Cadmium thiochromite (CdCr2S4) ($E_g$ = 1.6 eV) is a semiconductor. Ti3S is a metal ($E_g$ = 0 eV).